- Mn3Si (Fm-3m, D0_3): Néel temperature (measured) 22 K
- Pr0.925Gd0.075Ba2Cu3O6.1 (ordering of Pr moments, oxygen-reduced sample, approximate): Néel temperature (measured) 7.5 K
- CeCu5Au: Néel temperature (measured) 2.2 K
- Fe2O3 (α, weak ferromagnetism): Néel temperature (measured) 948 K
- Er3Ga5O12 (garnet): Néel temperature (measured) 0.79 K
- LaErO3 (Pnma): Néel temperature (measured) 2.4 K
- Pr0.65Ca0.28Sr0.07MnO3 (zero field): Néel temperature (measured) 160 K
- MnSeO4 (Cmcm, α, NiSO4 type): Néel temperature (measured) 20 K